Values from experiment

composition, source, unit cell
Na2HPO4 (nahpoite), lab-measured, "a = 5.47 Å, b = 6.84 Å, c = 5.45 Å"
"NbN0.942 (Fm-3m, NbN III, NaCl type, 48.5 at. % N)", lab-measured, a = 4.389 Å